Values from experiment

Researchers measured CaF2 (cubic, 298 K) and found that its formation enthalpy is -1230 kJ/mol.
When Ni(N2H4)3(NO3)2 (298 K) is measured, the formation enthalpy is -449 kJ/mol.
When CuBr2 (298 K) is measured, the formation enthalpy is -130 kJ/mol.
Researchers measured Mn3(PO4)2(H2O)3 (298 K) and found that its formation enthalpy is -3980 kJ/mol.
Researchers measured Al4C3 (298 K) and found that its formation enthalpy is -216 kJ/mol.
When LiBr (Fm-3m, NaCl type, 298 K) is measured, the formation enthalpy is -350 kJ/mol.
When Ca3N2 is measured, the formation enthalpy is -432 kJ/mol.
Researchers measured MnBi (P63/mmc, NiAs type, 298 K) and found that its formation enthalpy is -20 kJ/mol.